Experimental results

composition	magnetic order (experimental)
CsNiCl3	antiferromagnetic
TiFe0.5Co0.5	ferromagnetic
LaCu3Fe4O12 (Im-3, A-site-ordered quadruple perovskite)	antiferromagnetic
LaMnO3 (perovskite, type A order)	antiferromagnetic
FeF3 (4.2 K)	antiferromagnetic
CoNb2O6 (Pbcn, powder, 2 K)	antiferromagnetic
Eu(Pd0.8Au0.2)2Si2 (I4/mmm, polycrystal, ThCr2Si2 type, nominal composition)	antiferromagnetic
Fe3GeTe2 (at low temperature, easy axis out of plane)	ferromagnetic
La0.5Ca0.5MnO3 (perovskite, CE-type, charge ordered)	antiferromagnetic
HoMo6S8	ferromagnetic
Fe2O3 (R-3c, haematite, below Morin temperature of about 265 K; weakly ferromagnetic above)	antiferromagnetic
CeNi12B6	antiferromagnetic